Laboratory data

As measured, Cu2MnSnSe4 (I-4, kesterite, direct) is found to have a band gap of 0.9 eV.